Values from experiment

Q: What heat capacity has been measured for Al (293 K)?
A: 24 J/(mol K).

Task: give the experimental result for MgCl2 (321 K).
Answer: heat capacity 77 J/(mol K)

Task: give the experimental result for WO2Cl2 (Immm, 298.15 K).
Answer: heat capacity 104 J/(mol K)

Task: give the experimental result for Fe (Armco iron, 300 K).
Answer: heat capacity 25 J/(mol K)

Q: What heat capacity has been measured for Si3N4 (ceramic, hot-pressed)?
A: 100 J/(mol K).

Task: give the experimental result for Al (mean over 0-100 C, 273 to 373 K).
Answer: heat capacity 24 J/(mol K)

Task: give the experimental result for GaAs (298 K).
Answer: heat capacity 46 J/(mol K)

Task: give the experimental result for Be (mean over range, 273 to 373 K).
Answer: heat capacity 16 J/(mol K)

Q: What heat capacity has been measured for CaCl2(H2O)6 (298 K)?
A: 363 J/(mol K).

Q: What heat capacity has been measured for LiAlO2 (300 K)?
A: 66 J/(mol K).

Q: What heat capacity has been measured for As (grey (α))?
A: 26 J/(mol K).

Task: give the experimental result for SrTiO3 (300 K).
Answer: heat capacity 100 J/(mol K)

Task: give the experimental result for SrF2 (300 K).
Answer: heat capacity 70 J/(mol K)

Q: What heat capacity has been measured for S (monoclinic, 298 K)?
A: 24 J/(mol K).

Q: What heat capacity has been measured for Ge (Fd-3m, diamond cubic, 298 K)?
A: 23 J/(mol K).

Q: What heat capacity has been measured for Ce2O3 (sample composition listed as Ce2O3.33, 296.61 K)?
A: 115 J/(mol K).

Q: What heat capacity has been measured for Ce2O3 (298 K)?
A: 115 J/(mol K).

Q: What heat capacity has been measured for Se (293 K)?
A: 25 J/(mol K).

Task: give the experimental result for HgS (red, 298.15 K).
Answer: heat capacity 50 J/(mol K)

Task: give the experimental result for KBH4 (298.15 K).
Answer: heat capacity 97 J/(mol K)

Task: give the experimental result for LiCl(H2O) (tetragonal, 298 K).
Answer: heat capacity 98 J/(mol K)

Task: give the experimental result for As (288 K).
Answer: heat capacity 24 J/(mol K)

Task: give the experimental result for SnTe (298.15 K).
Answer: heat capacity 52 J/(mol K)

Q: What heat capacity has been measured for In (I4/mmm, A6 (tetragonal), 298 K)?
A: 27 J/(mol K).

Q: What heat capacity has been measured for K2CO3?
A: 114 J/(mol K).

Q: What heat capacity has been measured for SiO2 (amorphous, 293 K)?
A: 43 J/(mol K).

Task: give the experimental result for In2O3 (300 K).
Answer: heat capacity 100 J/(mol K)

Task: give the experimental result for Pb (99.94+% Pb, 298 K).
Answer: heat capacity 27 J/(mol K)

Task: give the experimental result for KF (Fm-3m, B1, 298 K).
Answer: heat capacity 49 J/(mol K)

Q: What heat capacity has been measured for CrSi (P213, B20, 298 K)?
A: 45 J/(mol K).

Q: What heat capacity has been measured for Be (hcp, 298 K)?
A: 16 J/(mol K).

Task: give the experimental result for Na (293 K).
Answer: heat capacity 29 J/(mol K)